Experimental results

Researchers measured SiO2 (amorphous, film, sputtered, self-healing breakdown) and found that its breakdown field is 6 MV/cm.
When BN (polycrystal, CVD ceramic, DC, along c, 298 K) is measured, the breakdown field is 2 MV/cm.
Researchers measured Al2O3 (R-3c, corundum) and found that its breakdown field is 0.1 MV/cm.
When ZnS (film, dc, Au electrodes, thickness above 200 A, 296 K) is measured, the breakdown field is 1.7 MV/cm.
When SiO2 (amorphous, film, 12.5 nm gate oxide grown on early SIMOX silicon) is measured, the breakdown field is 10 MV/cm.
Researchers measured SiC (wurtzite) and found that its breakdown field is 2 MV/cm.
When CaCu3Ti4O12 (ceramic, 96% dense, as-sintered in air, 31 um grains, grain-boundary barrier limited) is measured, the breakdown field is 0.0011 MV/cm.